Se (hexagonal)
Forbidden gap: 1.8 eV

NdMo₆Se₈
Forbidden gap: 0 eV